Measured properties

In the laboratory, YCl3 (C2/m, AlCl3 type) shows a melting point of 994 K.
In the laboratory, Zn4Sb3 (β) shows a melting point of 841 K.